composition, source, Seebeck coefficient [μV/K]
Ir (573 K), measured, -0.3
"FeSi2 (1e+19 carriers per cm³, β, p-type, Ga-doped, grown from Ga solvent, approximate, along [011], 300 K)", measured, 350